Reported measurements

When SrTiO3 (film, approximate value) is measured, the static permittivity is 140. When Si (at 300 GHz) is measured, the static permittivity is 11.6.